compound & method & unit cell \\
\hline
Tl2Ba2CaCu2O8 (I4/mmm) & experiment & a = 3.856 Å, c = 29.186 Å \\
Tl2Ba2CuO6 (orthorhombic Tl-2201, prepared in flowing oxygen at 650 C) & experiment & a = 5.432 Å, b = 5.493 Å, c = 23.12 Å \\
AgCl (Fm-3m, NaCl type) & experiment & a = 5.56 Å \\
Rh2MnSb (tetragonally distorted Heusler) & experiment & a = 5.898 Å, c = 6.987 Å \\
SmFe2Co8SiC0.5 (I41/amd, BaCd11 type) & experiment & a = 9.887 Å, c = 6.397 Å \\
PtTe2 (CdI2 type) & experiment & a = 4.018 Å, c = 5.212 Å \\
CdGa3NdS7 (tetragonal) & experiment & a = 9.47 Å, c = 6.03 Å \\
MgZn2 (P63/mmc, C14) & experiment & a = 5.17 Å, c = 8.5 Å \\
Na2Te (cF12) & experiment & a = 7.32 Å \\
Hf2S (hexagonal) & experiment & a = 3.374 Å, c = 11.788 Å \\
CaC2 (Pa-3, CaC2-IV, cubic, high-temperature phase, above 450 C) & experiment & a = 5.889 Å \\
Cu2.1Fe0.9SnSe4 (tetragonal) & experiment & a = 5.69 Å, c = 11.32 Å \\
K5Nd(MoO4)4 (R-3m, palmierite, hexagonal axes) & experiment & a = 5.96 Å \\
VH2 (Fm-3m, CaF2 type) & experiment & a = 4.275 Å \\
CeVO4 (I41/amd, zircon) & experiment & a = 7.383 Å, c = 6.485 Å \\
Co0.072Cr0.079Cu0.654Fe0.054Ni0.140 (polycrystal, fcc, interdendritic phase in two-phase clad layer, local EDS composition) & experiment & a = 3.6 Å \\
NdOFeAs (orthorhombic, 0.3 K) & experiment & a = 5.616 Å, b = 5.587 Å, c = 8.557 Å \\
Mn2SnS4 (orthorhombic) & experiment & b = 10.477 Å \\
K2MgC60 (fcc, nominal composition, KCl by-product present) & experiment & a = 14.29 Å \\
Sr(Fe0.67W0.33)O3 (tetragonal perovskite) & experiment & a = 3.945 Å, c = 3.951 Å \\
CaSO4(H2O)2 (powder, gypsum) & experiment & a = 5.671 Å, b = 15.186 Å, c = 6.526 Å \\
Ru0.5Pd0.5Sb3 (skutterudite) & experiment & a = 9.296 Å \\
YFe4P12 (Im-3, filled skutterudite) & experiment & a = 7.791 Å \\
S2N2 & experiment & a = 4.496 Å, b = 3.833 Å, c = 8.489 Å \\
Li1.25Al11O17.125 (P63/mmc, β-alumina, ion-exchanged) & experiment & c = 22.57 Å \\
PdO (P42/mmc) & experiment & a = 3.046 Å, c = 5.339 Å \\
Cu8GeSe6 (β, hexagonal) & experiment & c = 11.75 Å \\
BaPt2 (Fd-3m, C15 Cu2Mg type) & experiment & a = 7.92 Å \\
Ho(Rh0.85Ru0.15)4B4 (I41/acd, LuRu4B4 type) & experiment & a = 7.476 Å, c = 14.872 Å \\
Ba3Ce2(CO3)5F2 (cebaite-(Ce)) & experiment & b = 5.078 Å \\
RbCa2Nb3O10 (P4/mmm, Dion-Jacobson) & experiment & a = 3.859 Å, c = 14.911 Å \\
UAl4 (body-centred orthorhombic) & experiment & a = 4.41 Å, b = 6.27 Å, c = 13.71 Å \\